Measured properties

In the laboratory, Ca4In2N (tetragonal) shows a unit cell of c = 29.077 Å.
In the laboratory, ScSb (Fm-3m, rock salt) shows a unit cell of a = 5.85 Å.
According to lab measurements, CdV0.2Cr1.8S4 (Fd-3m, spinel) has a unit cell of a = 10.251 Å.
In the laboratory, Na2SeO4 (orthorhombic) shows a unit cell of a = 10.171 Å, b = 12.587 Å, c = 6.104 Å.
According to lab measurements, S (orthorhombic, S8 rings) has a unit cell of a = 10.465 Å, b = 12.866 Å, c = 24.486 Å.
In the laboratory, RbTiOPO4 shows a unit cell of b = 6.509 Å.
In the laboratory, Pb (Fm-3m, fcc, 298 K) shows a unit cell of a = 4.951 Å.
According to lab measurements, PbTe (cubic, 298 K) has a unit cell of a = 6.46 Å.